## Si (approximate, rounded value)
Lab-measured results
static permittivity: 12

## AgBr (at 5 K or lower, 5 K)
Lab-measured results
static permittivity: 11

## Pb(Mg0.2233Nb0.4467Ti0.33)O3 (film, clamped, eps33, single-crystal film on MgO)
Lab-measured results
static permittivity: 500

## BiB3O6 (C2, α, eps33 component, constant stress, 298 K)
Lab-measured results
static permittivity: 14

## CsCl
Lab-measured results
static permittivity: 6.8

## HfO2 (film, approximate)
Lab-measured results
static permittivity: 25

## SiO2 (amorphous, fused silica, 100 Hz to 10 GHz, 300 K)
Lab-measured results
static permittivity: 3.8

## FeO(OH) (powder, goethite, average value, mineral powder)
Lab-measured results
static permittivity: 12

## Sr2Zn4Ti15O36 (ceramic, microwave frequency)
Lab-measured results
static permittivity: 44

## BeO (ceramic, 99.5% pure ceramic, at 1 MHz)
Lab-measured results
static permittivity: 6.7

## Sr2Zn4Ti15O36 (ceramic, at 10 GHz)
Lab-measured results
static permittivity: 44

## RbH2PO4 (small-signal, along a, 298 K)
Lab-measured results
static permittivity: 35

## ZnO (clamped (constant strain), along c, 2 K)
Lab-measured results
static permittivity: 8.8

## Ba3MnNb2O9 (ceramic, perovskite, 9.3 GHz)
Lab-measured results
static permittivity: 39

## ZnO (P63mc, wurtzite)
Lab-measured results
static permittivity: 9.2

## K0.562Na0.438Nb0.768Ta0.232O3 (perovskite, domain-engineered, poled along [001], constant stress, along c, 298 K)
Lab-measured results
static permittivity: 267